{"formula": "SrWO4 (I41/a, powder, scheelite, along c, 623 K)", "source": "lab-measured", "linear thermal expansion coefficient [10⁻⁶/K]": 21.32}
{"formula": "Nd (double hexagonal close packed, 298 to 1073 K)", "source": "lab-measured", "linear thermal expansion coefficient [10⁻⁶/K]": 9.03}
{"formula": "ThO2 (Fm-3m, fluorite, 273 to 1273 K)", "source": "lab-measured", "linear thermal expansion coefficient [10⁻⁶/K]": 9.3}
{"formula": "ZrB2 (along c, 1000 to 2300 K)", "source": "lab-measured", "linear thermal expansion coefficient [10⁻⁶/K]": 7.65}
{"formula": "Ti (P63/mmc, α, along c, 293 to 973 K)", "source": "lab-measured", "linear thermal expansion coefficient [10⁻⁶/K]": 12.8}
{"formula": "Sm (298 K)", "source": "lab-measured", "linear thermal expansion coefficient [10⁻⁶/K]": 12.7}
{"formula": "Ca (300 K)", "source": "lab-measured", "linear thermal expansion coefficient [10⁻⁶/K]": 22.4}
{"formula": "Sc2O3 (ceramic, 573 K)", "source": "lab-measured", "linear thermal expansion coefficient [10⁻⁶/K]": 7.02}
{"formula": "Si3N4 (ceramic)", "source": "lab-measured", "linear thermal expansion coefficient [10⁻⁶/K]": 3.2}
{"formula": "Re (hcp, 293 to 373 K)", "source": "lab-measured", "linear thermal expansion coefficient [10⁻⁶/K]": 6.6}
{"formula": "Si3N4 (ceramic, hot isostatically pressed)", "source": "lab-measured", "linear thermal expansion coefficient [10⁻⁶/K]": 3.7}
{"formula": "Pu (β, monoclinic, sample contained 2% uranium, along principal axis 3, perpendicular to b and axis 1, 356 to 525 K)", "source": "lab-measured", "linear thermal expansion coefficient [10⁻⁶/K]": 13}
{"formula": "Mg (293 to 673 K)", "source": "lab-measured", "linear thermal expansion coefficient [10⁻⁶/K]": 28.9}
{"formula": "SiC (293 K)", "source": "lab-measured", "linear thermal expansion coefficient [10⁻⁶/K]": 2.77}
{"formula": "WC (ceramic, hot pressed, 298 K)", "source": "lab-measured", "linear thermal expansion coefficient [10⁻⁶/K]": 5.22}
{"formula": "Sn (β)", "source": "lab-measured", "linear thermal expansion coefficient [10⁻⁶/K]": 21.4}